The band gap is 2.0 eV for SiSn2S4 and 0 eV for SmMo6S8.